Values from experiment

Q: What Debye temperature has been measured for YB6?
A: 922 K.

Task: give the experimental result for Er (from specific heat at T near half the Debye temperature, calorimetric).
Answer: Debye temperature 165 K

Task: give the experimental result for Re (hexagonal).
Answer: Debye temperature 430 K

Task: give the experimental result for CsI (Pm-3m, CsCl type, diffraction, 298 K).
Answer: Debye temperature 101 K

Task: give the experimental result for YB66 (Fm-3c, preliminary, calorimetric).
Answer: Debye temperature 1200 K

Q: What Debye temperature has been measured for Nd (P63/mmc, dhcp)?
A: 159 K.

Q: What Debye temperature has been measured for Au (calorimetric)?
A: 164.6 K.

Task: give the experimental result for Li (from low-temperature heat capacity, calorimetric).
Answer: Debye temperature 344 K

Q: What Debye temperature has been measured for Ba8Zn7.7Ge38.3 (from thermal expansion)?
A: 226 K.

Q: What Debye temperature has been measured for ZnS?
A: 336 K.

Q: What Debye temperature has been measured for Sm (α, elastic, 0 K)?
A: 169 K.

Task: give the experimental result for Cu2Se (α, cubic).
Answer: Debye temperature 235 K

Q: What Debye temperature has been measured for Te (hexagonal)?
A: 152 K.

Q: What Debye temperature has been measured for NaCl (Fm-3m, NaCl type, from low-temperature heat capacity, calorimetric)?
A: 321 K.

Q: What Debye temperature has been measured for YBa2Cu3O7 (nominal oxygen content, calorimetric)?
A: 380 K.

Q: What Debye temperature has been measured for Al (fcc, 0 K)?
A: 423 K.

Task: give the experimental result for LiF (limit T to 0 K, calorimetric).
Answer: Debye temperature 736 K

Q: What Debye temperature has been measured for La0.85Sr0.15MnO3 (calorimetric)?
A: 386 K.

Task: give the experimental result for EuRu2Ge2 (from anisotropic recoil-free fraction, along c).
Answer: Debye temperature 450 K

Task: give the experimental result for Na (fit to specific heat near half the Debye temperature, calorimetric).
Answer: Debye temperature 159 K

Q: What Debye temperature has been measured for Ba8Cu4.5Si41.5 (Pm-3n, clathrate type-I, from fit to thermal expansion)?
A: 287 K.

Task: give the experimental result for YNi4.5Al0.5 (polycrystal, calorimetric).
Answer: Debye temperature 451 K

Q: What Debye temperature has been measured for KBr (low-temperature T^3 limit, calorimetric)?
A: 173 K.

Q: What Debye temperature has been measured for Pt (Fm-3m, fcc)?
A: 230 K.

Q: What Debye temperature has been measured for Mg2SiO4 (elastic, 300 K)?
A: 763 K.

Task: give the experimental result for Cd (from data between one third of the Debye temperature and the Debye temperature, resistivity).
Answer: Debye temperature 130 K

Task: give the experimental result for Al (cubic).
Answer: Debye temperature 420 K

Task: give the experimental result for Gd.
Answer: Debye temperature 170 K

Task: give the experimental result for Cs (from Bloch-Grüneisen function, resistivity).
Answer: Debye temperature 45 K

Task: give the experimental result for Ta (Im-3m, bcc).
Answer: Debye temperature 226 K

Task: give the experimental result for Si (Fd-3m, diamond).
Answer: Debye temperature 670 K

Q: What Debye temperature has been measured for Mg (from liquid-helium-range heat capacity, calorimetric)?
A: 400 K.